Values from experiment

PuSb (Fm-3m, rock-salt, 10 K) by measurement -> magnetic order ferromagnetic
MnS by measurement -> magnetic order antiferromagnetic
Cr (static spin density wave along [100], low temperature) by measurement -> magnetic order antiferromagnetic
CrCl2 (metamagnet) by measurement -> magnetic order antiferromagnetic